- Ca5Si6O16(OH)2(H2O)7 (tobermorite 14 A, orthorhombic subcell, I2mm setting): unit cell (experimental) a = 5.63 Å, b = 3.71 Å, c = 27.99 Å
- PtTe (P63/mmc, NiAs type): unit cell (experimental) a = 4.111 Å, c = 5.446 Å
- (NH4)2Mn(SO4)2(H2O)6 (Tutton salt, monoclinic): unit cell (experimental) a = 9.398 Å
- Ce6Si4Se17 (triclinic): unit cell (experimental) a = 9.383 Å, b = 10.356 Å, c = 14.884 Å
- NaAl2(AlSi3O10)(OH)2 (paragonite-2M1): unit cell (experimental) a = 5.128 Å, b = 8.898 Å, c = 19.278 Å
- Sn0.95Mn0.05O2 (P42/mnm, film, rutile, sol-gel film on FTO glass, annealed at 600 C): unit cell (experimental) a = 4.767 Å
- HCa2Nb3O10(H2O)0.1 (P4/mmm, powder, γ-form): unit cell (experimental) a = 3.893 Å, c = 14.525 Å
- Tl2PbSiS4 (monoclinic): unit cell (experimental) a = 8.814 Å, b = 9.015 Å, c = 10.438 Å
- SiC (α, 297-layer): unit cell (experimental) a = 3.073 Å
- NH4AlF4 (H0_8): unit cell (experimental) a = 3.6 Å, c = 6.36 Å
- CePt4Ge12 (Im-3, filled skutterudite): unit cell (experimental) a = 8.616 Å
- Ca10Y0.333(PO4)7 (powder, whitlockite type, 298 K): unit cell (experimental) a = 10.432 Å, c = 37.376 Å